IrSi (298 K) by measurement -> formation enthalpy -128 kJ/mol
K2WCl6 (298 K) by measurement -> formation enthalpy -1380 kJ/mol